{"formula": "Mg (soft)", "source": "experimental", "Young's modulus [GPa]": 45}
{"formula": "BaF2 (polycrystal, cubic, isotropic average from single-crystal data, 293 K)", "source": "experimental", "Young's modulus [GPa]": 65}
{"formula": "Al2O3 (R-3c, ceramic, α (corundum), 99.9% pure)", "source": "experimental", "Young's modulus [GPa]": 386}
{"formula": "Si3N4 (ceramic, typical structural ceramic)", "source": "experimental", "Young's modulus [GPa]": 305}
{"formula": "Ni (fcc, average)", "source": "experimental", "Young's modulus [GPa]": 207}
{"formula": "Al2O3 (ceramic, 873 K)", "source": "experimental", "Young's modulus [GPa]": 360}
{"formula": "Al (Fm-3m, polycrystal, fcc)", "source": "experimental", "Young's modulus [GPa]": 70}
{"formula": "Fe (300 K)", "source": "experimental", "Young's modulus [GPa]": 210}
{"formula": "Ni (purity above 98%)", "source": "experimental", "Young's modulus [GPa]": 215}
{"formula": "Be (representative value)", "source": "experimental", "Young's modulus [GPa]": 280}
{"formula": "Cu (polycrystal, hard-drawn wire, along wire axis, mixed [111] and [100] texture)", "source": "experimental", "Young's modulus [GPa]": 124}
{"formula": "SiO2 (film, wet thermal oxide)", "source": "experimental", "Young's modulus [GPa]": 57}
{"formula": "MgO (polycrystal, fully dense)", "source": "experimental", "Young's modulus [GPa]": 305}
{"formula": "Sm0.91Y0.09S (Fm-3m, polycrystal, NaCl type)", "source": "experimental", "Young's modulus [GPa]": 90}
{"formula": "Al2O3 (ceramic, 99 wt% Al2O3 ceramic)", "source": "experimental", "Young's modulus [GPa]": 382}
{"formula": "Mg (polycrystal, dynamic modulus, extruded, >99.9% purity)", "source": "experimental", "Young's modulus [GPa]": 43}